Researchers measured Ag2Se (Im-3m, β, 443 K) and found that its unit cell is a = 4.99 Å.
Researchers measured LiTaO3 (R3c, congruent composition, 298 K) and found that its unit cell is a = 5.154 Å, c = 13.781 Å.
Researchers measured Pd4.5Si (orthorhombic) and found that its unit cell is a = 7.418 Å, b = 9.396 Å, c = 9.048 Å.
Researchers measured Mg2SiO4 (forsterite, olivine type) and found that its unit cell is a = 4.758 Å, b = 10.214 Å, c = 5.984 Å.
Researchers measured PrFeO3 (orthorhombic) and found that its unit cell is a = 5.482 Å, b = 5.578 Å, c = 7.786 Å.
Researchers measured NbTe4 (average tetragonal subcell, superlattice ignored) and found that its unit cell is a = 6.5 Å, c = 6.82 Å.
When PrNi4B (298 K) is measured, the unit cell is a = 5.071 Å, c = 6.972 Å.
Researchers measured Mg2SiO4 (forsterite) and found that its unit cell is a = 4.78 Å, b = 10.28 Å, c = 6 Å.
Researchers measured Cu3(AsO4)2 (monoclinic) and found that its unit cell is a = 5.39 Å, b = 11.64 Å, c = 5.08 Å.
Researchers measured YbCu (FeB type) and found that its unit cell is a = 7.568 Å, b = 4.26 Å, c = 5.771 Å.
When Fe0.2Co3.8Sb11.5Te0.5 (Im-3, skutterudite) is measured, the unit cell is a = 9.043 Å.
When BaTiSi3O9 (S3_2) is measured, the unit cell is a = 6.61 Å, c = 9.73 Å.
When Na3VO4 (P213, high-temperature cubic) is measured, the unit cell is a = 7.62 Å.
When CuSiO2(OH)2 (dioptase (phenacite type)) is measured, the unit cell is a = 14.61 Å, c = 7.8 Å.
When CeRh1.2Sn4 (phase I, primitive cubic) is measured, the unit cell is a = 9.71 Å.
When CeS2 (LaS2 type, cubic) is measured, the unit cell is a = 8.12 Å.